{"formula": "GaAs (film, 3e+15 carriers per cm³, n-type, Se-doped, MBE, Hall, 77 K)", "source": "experimental", "electron mobility [m²/(V s)]": 2.4}
{"formula": "InAs0.05Sb0.95 (n-type at room temperature, converts to p-type at 110 K, Hall, 298 K)", "source": "experimental", "electron mobility [m²/(V s)]": 5.6}
{"formula": "GaSb (zinc blende, 298 K)", "source": "experimental", "electron mobility [m²/(V s)]": 0.5}
{"formula": "HgTe (film, epitaxial film, 300 K)", "source": "experimental", "electron mobility [m²/(V s)]": 2.1}
{"formula": "Hg0.77Cd0.23Te (film, 3e+16 carriers per cm³, n-type, In-doped epitaxial layer, low temperature (10-300 K study), Hall)", "source": "experimental", "electron mobility [m²/(V s)]": 7.3}
{"formula": "HgTe (highest observed, 300 K)", "source": "experimental", "electron mobility [m²/(V s)]": 2.5}
{"formula": "PbS (77 K)", "source": "experimental", "electron mobility [m²/(V s)]": 1.5}
{"formula": "Bi2Se3 (R-3m, rhombohedral, approximate value, 300 K)", "source": "experimental", "electron mobility [m²/(V s)]": 0.018}
{"formula": "C (diamond, intrinsic, 293 K)", "source": "experimental", "electron mobility [m²/(V s)]": 0.17}
{"formula": "Pb0.93Ge0.05Cr0.02Te (6.8e+18 carriers per cm³, n-type, Cr-doped, Hall, 4.2 K)", "source": "experimental", "electron mobility [m²/(V s)]": 1.1}
{"formula": "Si0.5Ge0.5 (300 K)", "source": "experimental", "electron mobility [m²/(V s)]": 0.017}
{"formula": "Hg0.72Cd0.28Te (77 K)", "source": "experimental", "electron mobility [m²/(V s)]": 8}
{"formula": "InAs (5e+16 carriers per cm³, n-type bulk, rounded value, 298 K)", "source": "experimental", "electron mobility [m²/(V s)]": 2}
{"formula": "Si (2.5e+15 carriers per cm³, n-type, 300 K)", "source": "experimental", "electron mobility [m²/(V s)]": 0.13}
{"formula": "PbS (Fm-3m, NaCl type, approximate value, 300 K)", "source": "experimental", "electron mobility [m²/(V s)]": 0.08}
{"formula": "Si (1e+17 carriers per cm³, n-type, As-doped, read from graph, 373 K)", "source": "experimental", "electron mobility [m²/(V s)]": 0.04}
{"formula": "InAs (77 K)", "source": "experimental", "electron mobility [m²/(V s)]": 8}
{"formula": "Cd3As2 (amorphous, film, 1e+17 carriers per cm³, Hall)", "source": "experimental", "electron mobility [m²/(V s)]": 0.02}
{"formula": "Si (1e+15 carriers per cm³, n-type bulk, rounded value, 298 K)", "source": "experimental", "electron mobility [m²/(V s)]": 0.14}
{"formula": "InP (F-43m, zincblende, 77 K)", "source": "experimental", "electron mobility [m²/(V s)]": 4}
{"formula": "GaAs (F-43m, zincblende, highest value, Hall, 300 K)", "source": "experimental", "electron mobility [m²/(V s)]": 0.85}
{"formula": "HgSe (F-43m, zincblende, unintentionally doped)", "source": "experimental", "electron mobility [m²/(V s)]": 2.2}
{"formula": "Ge (n-type, lowest (L) valleys, 77 K)", "source": "experimental", "electron mobility [m²/(V s)]": 3.9}
{"formula": "Ge (intrinsic)", "source": "experimental", "electron mobility [m²/(V s)]": 0.46}
{"formula": "Cd3As2 (α)", "source": "experimental", "electron mobility [m²/(V s)]": 2.6}
{"formula": "InSb (pure, 300 K)", "source": "experimental", "electron mobility [m²/(V s)]": 8}
{"formula": "InSb (film, n-type, 3 um MOCVD film on GaAs(100), at 0.1 T, Hall, 100 K)", "source": "experimental", "electron mobility [m²/(V s)]": 6.7}
{"formula": "InSb (film, 2e+16 carriers per cm³, n-type MBE layer on GaAs, 5 um thick, Hall, 300 K)", "source": "experimental", "electron mobility [m²/(V s)]": 4.1}
{"formula": "Ge (high purity, 77 K)", "source": "experimental", "electron mobility [m²/(V s)]": 3.6}
{"formula": "SiC (1e+17 carriers per cm³, 6H, doping level about 1e17 cm-3, 300 K)", "source": "experimental", "electron mobility [m²/(V s)]": 0.025}
{"formula": "Ge (77 K)", "source": "experimental", "electron mobility [m²/(V s)]": 3.6}
{"formula": "Bi2Te3 (R-3m, rhombohedral, approximate value, 300 K)", "source": "experimental", "electron mobility [m²/(V s)]": 0.12}